## KF (at 589 nm, cubic, 298 K)
Lab-measured results
refractive index: 1.4